Measured properties

Ni3Al (polycrystal, hot-pressed layer in multilayer coating) | measured | Vickers hardness 3.8 GPa
Al2O3 (ceramic, hot-pressed) | measured | Vickers hardness 18 GPa
Mo ((111) face, bcc, Meyer hardness, 1.08 HV, load about 2 N) | measured | Vickers hardness 2 GPa
NbC0.78 (Fm-3m, B1, approximate maximum, composition NbC0.77-0.79) | measured | Vickers hardness 33 GPa
Cr2AlC (polycrystal, 211 MAX phase, load 500 N, grain size 2 um) | measured | Vickers hardness 6.4 GPa
Al2O3 (ceramic, α, sintered, 1 kg load, 15 s, 1273 K) | measured | Vickers hardness 4 GPa
TiO2 (P42/mnm, (100) face, rutile, 300 gf load, chemically polished surface) | measured | Vickers hardness 8.7 GPa
TiB2 (ceramic, hot-pressed at 1800 C, 97.8% dense, 1173 K) | measured | Vickers hardness 8.2 GPa
B4C | measured | Vickers hardness 39 GPa
EuB6 | measured | Vickers hardness 23 GPa
B4.55C (polycrystal, rhombohedral, load 200 gf, dwell 15 s) | measured | Vickers hardness 34 GPa
TiN (ceramic, load 5 N, nanocrystalline, sintered 1200 C at 4 GPa, 1-3% porosity, 1173 K) | measured | Vickers hardness 7.1 GPa
Mo2C (hexagonal) | measured | Vickers hardness 15 GPa
SiC ((0001) face, α, Meyer hardness, 1.08 HV) | measured | Vickers hardness 32 GPa
ZnAl2O4 (ceramic) | measured | Vickers hardness 10 GPa
ZrN (ceramic, micro-hardness) | measured | Vickers hardness 15 GPa
NbC | measured | Vickers hardness 18 GPa
MgAl2O4 (ceramic, spinel) | measured | Vickers hardness 15 GPa
Al2O3 | measured | Vickers hardness 29 GPa
Al6Si2O13 (ceramic, mullite, 1000 g load, cracked indentations, coarsest grain size, annealed) | measured | Vickers hardness 10 GPa
Al2O3 | measured | Vickers hardness 25 GPa
Ti3AlC2 (polycrystal, hot pressed, contains 4.2 wt% TiC) | measured | Vickers hardness 6.5 GPa
Y3Al5O12 (Ia-3d, ceramic, garnet) | measured | Vickers hardness 11 GPa
Ti2AlC (polycrystal, 1 N load, 99.8% dense) | measured | Vickers hardness 4 GPa